## HfC0.99
Lab-measured results
microindentation hardness: 27 GPa

## TiB2 (ceramic)
Lab-measured results
microindentation hardness: 33 GPa

## TiB (298 K)
Lab-measured results
microindentation hardness: 23 GPa

## BN (ceramic, c-BN)
Lab-measured results
microindentation hardness: 50 GPa

## Si3N4 (polycrystal, Berkovich indenter, 2 N load)
Lab-measured results
microindentation hardness: 22 GPa

## CaSO4(H2O)2 (gypsum)
Lab-measured results
microindentation hardness: 0.61 GPa